Laboratory data

[experimental] InAs (F-43m, zincblende, from lattice constant, for In-As, 298 K): bond length = 2.623 Å
[experimental] Na4P2O7(H2O)10 (average, terminal O, for P-O): bond length = 1.51 Å
[experimental] K2Pb(OH)6 (R-3, for Pb-O): bond length = 2.16 Å
[experimental] Li2Ge7O15 (Pbcn, shortest, tetrahedral Ge(4)-O(6), for Ge-O): bond length = 1.67 Å
[experimental] Na2Se (antifluorite, for Na-Se): bond length = 2.95 Å
[experimental] CaBe2P2O8 (P21/c, hurlbutite, Ca-O2, for Ca-O): bond length = 2.49 Å
[experimental] CuZn (Pm-3m, CsCl type, for Cu-Zn): bond length = 2.55 Å
[experimental] CuF2 (equatorial, elongated octahedron, for Cu-F): bond length = 1.93 Å
[experimental] KTeF5 (Pbcm, shortest of the K-F distances, for K-F): bond length = 2.671 Å
[experimental] Nb3I8 (R-3m, within Nb3 cluster, for Nb-Nb): bond length = 3 Å
[experimental] Gd2(OH)4SO4 (C2/m, powder, shortest of several distances, for Gd-O): bond length = 2.386 Å
[experimental] BaFe12O19 (P63/mmc, magnetoplumbite, tetrahedral Fe(3)-O(4), for Fe-O): bond length = 1.936 Å